- K (Im-3m, bcc, 5 K): unit cell (experimental) a = 5.225 Å
- CsF (Fm-3m, rock-salt): unit cell (experimental) a = 6 Å
- LaS2 (orthorhombic): unit cell (experimental) a = 8.131 Å
- Am (hexagonal): unit cell (experimental) a = 3.47 Å, c = 11.24 Å